Gap
- Cr3B2: 0 eV
- KSr4B3O9: 3.91 eV